Laboratory data

composition & method & unit cell \\
\hline
OsAl (Pm-3m, B2) & experiment & a = 3.001 Å \\